Energy gap
- GeFe2O4: 2.3 eV
- Fe3Th7: 0 eV